Reported measurements

In the laboratory, Nb (Im-3m, bcc, for C) shows an activation energy of diffusion of 142 kJ/mol.
According to lab measurements, Fe (Im-3m, α, interstitial mechanism, for N) has an activation energy of diffusion of 77 kJ/mol.
In the laboratory, Ca5(PO4)3F (apatite, natural apatite, fit below about 600 K, for He) shows an activation energy of diffusion of 138 kJ/mol.
In the laboratory, Zr (α, for O) shows an activation energy of diffusion of 214 kJ/mol.
According to lab measurements, Ce (polycrystal, γ, for Au, 823 to 973 K) has an activation energy of diffusion of 62 kJ/mol.
According to lab measurements, Ti (polycrystal, β, for U, 1173 to 1673 K) has an activation energy of diffusion of 123 kJ/mol.
According to lab measurements, Zn (for H, in the basal plane, 298 to 344 K) has an activation energy of diffusion of 19 kJ/mol.
According to lab measurements, Ti (beta, first of two exponential terms, for Fe, 1193 to 1923 K) has an activation energy of diffusion of 132 kJ/mol.
According to lab measurements, Th0.94U0.06O2 (99.5% dense, high irradiation dose, trapping affected, for Cs, 1473 to 1773 K) has an activation energy of diffusion of 664 kJ/mol.
According to lab measurements, W (for C, 1773 to 2073 K) has an activation energy of diffusion of 158 kJ/mol.
According to lab measurements, Fe (polycrystal, for Fe, 1258 to 1578 K) has an activation energy of diffusion of 279 kJ/mol.
In the laboratory, Fe (Im-3m, bcc, for Fe) shows an activation energy of diffusion of 289 kJ/mol.
According to lab measurements, BeO (for He, 1353 to 1673 K) has an activation energy of diffusion of 333 kJ/mol.
According to lab measurements, Nb (Im-3m, bcc, for Nb) has an activation energy of diffusion of 401 kJ/mol.